Experimental results

According to lab measurements, Li2SO4 has a heat of fusion of 9 kJ/mol.
In the laboratory, Al (Fm-3m, fcc) shows a heat of fusion of 10 kJ/mol.
In the laboratory, Tl (Solid II) shows a heat of fusion of 4.268 kJ/mol.
In the laboratory, CdBr2 (R-3m, C19) shows a heat of fusion of 33.35 kJ/mol.